Laboratory data

[lab-measured] HoMn2H4.5 (rhombohedral δ (C14-derived)): magnetic order = antiferromagnetic